Consider CuSbS2, which has a forbidden gap of 1.5 eV.

For Cu3Pt, the forbidden gap is zero.